Experimental results

W2C (hexagonal, 293 to 2203 K) by measurement -> linear thermal expansion coefficient 5.95 10⁻⁶/K
ZnSe (300 K) by measurement -> linear thermal expansion coefficient 7.6 10⁻⁶/K
Pt0.678Rh0.322 (20 wt% Rh, 273 to 1673 K) by measurement -> linear thermal expansion coefficient 11 10⁻⁶/K
Pr0.5Sr0.5FeO3 (perovskite, temperature range not clearly stated) by measurement -> linear thermal expansion coefficient 13.2 10⁻⁶/K
Tl (mean value) by measurement -> linear thermal expansion coefficient 29 10⁻⁶/K
InN (P63mc, wurtzite, along c, 190 K) by measurement -> linear thermal expansion coefficient 2.7 10⁻⁶/K
Si3N4 (ceramic, commercial ceramic HC Starck N3214) by measurement -> linear thermal expansion coefficient 3.4 10⁻⁶/K
Al2O3 (sapphire, average over crystal directions, 220 K) by measurement -> linear thermal expansion coefficient 3.89 10⁻⁶/K